Task: give the experimental result for LiNbO3.
Answer: piezoelectric coefficient e16 -2.3 C/m²